compound & method & refractive index \\
\hline
SiO2 (at 3000 nm, birefringent window material) & experiment & 1.5 \\
CaB2Si2O8 (at 589 nm, danburite, mean of principal indices) & experiment & 1.6 \\